lutetium(III) iodide (LuI₃)
Energy gap: 4.2 eV

LuRu₂
Energy gap: 0 eV